Experimental results

compound, source, magnetic order
PuF3 (LaF3 type), experimental, antiferromagnetic